By experiment, one obtains for Ag (given relative to water) a density of 10.5 g/cm³. By experiment, one obtains for Y3Fe5O12 (ceramic, garnet, low-porosity sintered material) a density of 5.151 g/cm³. By experiment, one obtains for Cu (polycrystal, approximate value) a density of 9 g/cm³. Measurements on TeO2 (tetragonal, 298 K) yield a density of 5.99 g/cm³. By experiment, one obtains for CaO (specific gravity) a density of 3.4 g/cm³. By experiment, one obtains for Ar (fcc) a density of 1.78 g/cm³. Measurements on P (white (yellow), P4) yield a density of 1.82 g/cm³. By experiment, one obtains for FeWO4 (P2/c, ferberite, natural mineral, specific gravity) a density of 7.5 g/cm³. By experiment, one obtains for Er2(SO4)3 (298 K) a density of 3.68 g/cm³. By experiment, one obtains for Ta2C a density of 14.9 g/cm³. Measurements on B6H10 (orthorhombic, solid, below its melting point) yield a density of 0.86 g/cm³. Measurements on BaGa2GeSe6 (trigonal, calculated from lattice parameters) yield a density of 5.201 g/cm³. Measurements on Al2O3 (theoretical (fully dense)) yield a density of 3.99 g/cm³. By experiment, one obtains for Sn (Fd-3m, α (cubic), phase stable below 13.2 °C) a density of 5.75 g/cm³. By experiment, one obtains for NaTh(NO3)5(H2O)8.5 a density of 2.451 g/cm³. Measurements on PuO2 (approximate, theoretical density) yield a density of 11 g/cm³. Measurements on (NH4)4CdCl6 (R-3m, trigonal) yield a density of 1.93 g/cm³. By experiment, one obtains for HfV2 (Laves C15) a density of 9.3 g/cm³. By experiment, one obtains for Mg(NH4)2(SO4)2(H2O)6 (boussingaultite, 298 K) a density of 1.723 g/cm³. Measurements on Li2O (cubic, 298 K) yield a density of 2.02 g/cm³. By experiment, one obtains for LiBO2 (monoclinic) a density of 2.18 g/cm³. Measurements on MgSb2O6 (bystromite) yield a density of 5.7 g/cm³. By experiment, one obtains for VOCl2 (orthorhombic) a density of 2.99 g/cm³. By experiment, one obtains for Ce (fcc, 293 K) a density of 6.747 g/cm³.